Experimental results

- Ga (Cmce, alpha): Debye temperature (experimental) 51.6 °C